formula, source, electron mobility [cm²/(V s)]
"InP (zincblende, drift, 300 K)", lab-measured, 5900
"Si (film, 1e+16 carriers per cm³, n-type, 0.5 um (111) film on (111) spinel, Hall)", lab-measured, 200